Experimental results

[experimental] Nb3B2: Seebeck coefficient = -9.7 μV/K
[experimental] NbS1.6: Seebeck coefficient = 5.1 μV/K